Experimental results

By experiment, one obtains for BAs (cubic, 298 K) a unit cell of a = 4.78 Å. Measurements on Ca(Dy0.5Ta0.5)O3 (monoclinic) yield a unit cell of a = 4.03 Å, b = 4.03 Å, c = 4.03 Å. Measurements on RuO2 (tetragonal, 298 K) yield a unit cell of a = 4.49 Å, c = 3.11 Å. By experiment, one obtains for Ce3CaMg2Al2Si5O19(OH)2F (IMA No. 2002-025) a unit cell of a = 8.94 Å, b = 5.71 Å, c = 15.86 Å.